Reported measurements

C60 (sc, orientationally ordered, extrapolated to zero pressure from the high-pressure sc phase, 298 K) by measurement -> pressure derivative of the bulk modulus 11.1
Mg(OH)2 (isothermal) by measurement -> pressure derivative of the bulk modulus 6.7
NaCl (isothermal, linear fit 0-10 kbar, 800 K) by measurement -> pressure derivative of the bulk modulus 5.728
Mg2SiO4 (orthorhombic, adiabatic modulus) by measurement -> pressure derivative of the bulk modulus 4.83
Tl by measurement -> pressure derivative of the bulk modulus 3
MgO (isothermal) by measurement -> pressure derivative of the bulk modulus 4.52
Fe (298 K) by measurement -> pressure derivative of the bulk modulus 4.7
Al2O3 (R-3c, powder, corundum, minor contaminant compressed within PON, nonhydrostatic, 298 K) by measurement -> pressure derivative of the bulk modulus 7
RbI (6-coordinated) by measurement -> pressure derivative of the bulk modulus 5.3
CaO (Fm-3m, lime, isothermal) by measurement -> pressure derivative of the bulk modulus 3.9
CdTe by measurement -> pressure derivative of the bulk modulus 6
CdF2 by measurement -> pressure derivative of the bulk modulus 6.1
Se (amorphous, isothermal derivative of adiabatic modulus, 298 K) by measurement -> pressure derivative of the bulk modulus 8.5
AgCl by measurement -> pressure derivative of the bulk modulus 6.4
Mg2SiO4 (Pnma, α (olivine, forsterite), adiabatic, from data below 0.2 GPa) by measurement -> pressure derivative of the bulk modulus 4.8
KI (Fm-3m, NaCl structure, isothermal pressure derivative of adiabatic modulus, 298 K) by measurement -> pressure derivative of the bulk modulus 6.49